Reported measurements

composition	band gap (experimental) [eV]
CdSe (P63mc, wurtzite, direct, low temperature, transmission and reflectivity)	1.84
SiC (P63mc, 4H, indirect, polarisation average, 298 K)	3.23
InAs0.2P0.8 (300 K)	1.1
EuSe	1.85
Al0.3Ga0.7As (direct, 298 K)	1.87
GaAs (F-43m, sphalerite, direct, 0 K)	1.55
Eu2CuO4	1.7
AgInO2 (α, delafossite)	1.9
ZnSe (direct (Γ), extrapolated to 0 K, 0 K)	2.82
TiO2 (I41/amd, anatase)	3.21
Al0.9Ga0.1As (p+ window layer)	2.1
InP (direct, low temperature)	1.42
AlAs (indirect, 300 K)	2.15
AgInS2 (orthorhombic, direct, photoconductivity, 300 K)	2.06
GaN (adamantine, 300 K)	3.4
Al0.2Ga0.8As (300 K)	1.67